Task: give the experimental result for FeBO3.
Answer: Néel temperature 76 °C

Task: give the experimental result for Fe2O3 (hematite, approximate; weak ferromagnetism, printed as Curie temperature).
Answer: Néel temperature 675 °C

Q: What Néel temperature has been measured for NiO (approximate)?
A: 250 °C.

Task: give the experimental result for Cr0.944Fe0.051Mn0.005 (5.5 wt% Fe, 0.5 wt% Mn).
Answer: Néel temperature 50 °C